{"formula": "TeO2", "source": "experimental", "band gap [eV]": 3.8}
{"formula": "LiInSe2 (direct)", "source": "experimental", "band gap [eV]": 2.9}
{"formula": "RuAs2", "source": "experimental", "band gap [eV]": 0.8}
{"formula": "PbTe (Fm-3m, rock-salt, direct, 300 K)", "source": "experimental", "band gap [eV]": 0.3}
{"formula": "CdSiAs2 (direct, band-band transition, E parallel c, photoluminescence, 4.2 K)", "source": "experimental", "band gap [eV]": 1.6}
{"formula": "BN (hexagonal, approximate)", "source": "experimental", "band gap [eV]": 6.0}
{"formula": "GaP (extrapolated to 0 K, Varshni fit, 0 K)", "source": "experimental", "band gap [eV]": 2.3}
{"formula": "ZnS (P63mc, wurtzite, exciton absorption lines, 4 K)", "source": "experimental", "band gap [eV]": 3.9}
{"formula": "CdTe (298 K)", "source": "experimental", "band gap [eV]": 1.4}
{"formula": "CrSi2 (film, indirect, polycrystalline film, optical)", "source": "experimental", "band gap [eV]": 0.3}
{"formula": "OsSi (resistivity vs temperature)", "source": "experimental", "band gap [eV]": 0.3}
{"formula": "Eu2O3", "source": "experimental", "band gap [eV]": 4.5}